Experimental results

- Ag: cohesive energy (experimental) 2.85 eV per atom
- Ce (Fm-3m, α (fcc)): cohesive energy (experimental) 4.3 eV per atom
- Al2O3 (atomization enthalpy at 298 K, 298 K): cohesive energy (experimental) 6.389 eV per atom
- Rh (0 K): cohesive energy (experimental) 5.752 eV per atom